| formula | piezoelectric coefficient d33 [pC/N], experimental |
|---|---|
| K0.475Na0.475Li0.05NbO3 (along [001]) | 405 |
| BaMgF4 | 8.1 |
| Na0.45Bi0.475K0.025Ba0.05TiO3 (ceramic, perovskite, poled ceramic, sol-gel route, 298 K) | 213 |
| Sr0.6Ca0.4Bi4Ti4O15 (ceramic, Fe2O3 added, before 500 °C exposure, 298 K) | 8 |
| BaTiO3 (ceramic, commercial poled ceramic) | 190 |
| (Pb(Mg0.3333Nb0.6667)O3)0.70(PbTiO3)0.30 (ceramic) | 670 |
| PbZr0.52Ti0.48O3 (film, oriented film on substrate, along [100]) | 97.5 |
| Bi4Ti2.98V0.02O12 (ceramic, bismuth layer-structured, m=3, poled, hot-forged grain-oriented ceramic, over 95% dense, 298 K) | 40.1 |
| Bi4Ti2.93(Zn0.3333Nb0.6667)0.07O12 (ceramic, 298 K) | 30.5 |
| (Bi0.5Na0.5)0.985La0.01TiO3 (ceramic, perovskite, approximate value) | 80 |
| Bi0.5Na0.5TiO3 (ceramic) | 64 |
| Bi0.7Ba0.3Fe0.7Ti0.3O3 (ceramic, coarse-grained) | 210 |
| BaTiO3 (ceramic, type B commercial ceramic, approximate) | 149 |
| K0.5Na0.5NbO3 (ceramic, perovskite, approximate, untextured) | 80 |
| PbZn0.3033Nb0.6067Ti0.09O3 ((100) plate, DC poled along thickness, along [100]) | 2400 |
| Na0.776K0.024Ba0.2Nb0.72Sb0.08Ti0.2O3 (ceramic) | 54 |
| K0.475Na0.475Sr0.05Nb0.95Ti0.05O3 (ceramic, 298 K) | 200 |
| BaTiO3 (longitudinal coefficient) | 100 |
| PbNb2O6 (orthorhombic (mm2)) | 60 |
| PbZr0.52Ti0.48O3 (film, effective, unpoled sol-gel film on Pt/Si, zero bias, along c) | 54 |
| BaTiO3 (ceramic, perovskite, poled, grain size about 1 um, 298 K) | 338 |
| Ba0.91Bi0.045K0.045TiO3 (ceramic, perovskite) | 20 |
| ((K0.5Na0.5)0.95Li0.05Sb0.05Nb0.95O3)0.995(SmAlO3)0.005 (ceramic, tetragonal perovskite) | 226 |
| Na0.5Bi0.5TiO3 (R3m, rhombohedral perovskite, poled, along [001], 298 K) | 80 |